Table 2. Band gap of some solids
Material	$E_g$ (eV)
UMn2Ge2	0
Ge7Ir3	0